Experimental results

Te4Ti5 (I4/m, Te4Ti5 type) was studied experimentally, and its unit cell equals a = 10.16 Å, c = 3.77 Å.
Ru2Si3 (orthorhombic) was studied experimentally, and its unit cell equals a = 11.074 Å, b = 8.957 Å, c = 5.533 Å.
As measured, Cs4Ni3F10 is found to have a unit cell of a = 6.158 Å, b = 14.514 Å, c = 13.736 Å.
As measured, Pd0.9Pt0.1H0.38 (powder, β, fcc metal lattice, deuteride (H is deuterium), H content estimated from pressure-composition curve, 298 K) is found to have a unit cell of a = 3.982 Å.